Laboratory data

formula, source, defect level above the valence band [eV]
"Si (donor, substitutional, for Pd)", measured, 0.33
"GaP (acceptor, for Be)", measured, 0.056
"Ge (Fd-3m, diamond, acceptor, for B)", measured, 0.01
"GaAs (acceptor, for Mn)", measured, 0.112
"Ge (acceptor, 0/-, substitutional, for Au)", measured, 0.14
"Si (electron-irradiated, for aluminium-vacancy pair)", measured, 0.48
"GaN (0/+ level, N site, for C)", measured, 0.33
"Si (double acceptor, second ionization level, for Zn)", measured, 0.55